Reported measurements

- MnSiO3 (rhodonite, natural gem crystal): density (measured) 3.7 g/cm³
- TiB2 (polycrystal, purity > 98%, 773 K): density (measured) 4.45 g/cm³
- Ni2.62Ti0.69O4 (Fd-3m, powder, defect spinel): density (measured) 5.7 g/cm³
- O2 (Pa-3, cubic, 48 K): density (measured) 1.324 g/cm³
- As2S3 (amorphous, glass): density (measured) 3.2 g/cm³
- Ni3(AsO4)2(H2O)8 (annabergite, synthetic crystals): density (measured) 3.3 g/cm³
- LuCl3 (C2/m, Ce-doped, 10 mol%): density (measured) 4 g/cm³
- Sm2(Zr0.7Ce0.3)2O7 (ceramic, defect fluorite, theoretical density from XRD cell): density (measured) 6.6486 g/cm³
- Re2O7(H2O)2 (P21/m, X-ray density): density (measured) 4.74 g/cm³
- KBe2BO3F2 (R32): density (measured) 2.4 g/cm³
- TlF (277 K): density (measured) 8.23 g/cm³
- NaF (300 K): density (measured) 2.804 g/cm³